PbTaSe2 is a metal, with no bandgap. With a bandgap of around 2.2 eV, Y2Ta2O5N2 is a semiconductor.